Reported measurements

Al2O3 (R-3c, sapphire, in the basal plane) by measurement -> linear thermal expansion coefficient 7.3 10⁻⁶/K
LiB3O5 (along c, 298 to 423 K) by measurement -> linear thermal expansion coefficient -53 10⁻⁶/K
Cr (298 K) by measurement -> linear thermal expansion coefficient 5.9 10⁻⁶/K
ZnTe (cubic, 300 K) by measurement -> linear thermal expansion coefficient 8.3 10⁻⁶/K
Ho (along c, 950 K) by measurement -> linear thermal expansion coefficient 22 10⁻⁶/K
TeO2 (amorphous) by measurement -> linear thermal expansion coefficient 17 10⁻⁶/K
SiO2 (α-quartz, along c, 273 to 391 K) by measurement -> linear thermal expansion coefficient 8.7 10⁻⁶/K
ZrB2 (hexagonal, 293 to 1273 K) by measurement -> linear thermal expansion coefficient 6.9 10⁻⁶/K
AgI (hexagonal, in the basal plane) by measurement -> linear thermal expansion coefficient 0.6 10⁻⁶/K
CsI (Tl-doped) by measurement -> linear thermal expansion coefficient 50 10⁻⁶/K
Ce0.9Gd0.1O1.95 by measurement -> linear thermal expansion coefficient 12 10⁻⁶/K
LiF (Fm-3m, NaCl type) by measurement -> linear thermal expansion coefficient 34 10⁻⁶/K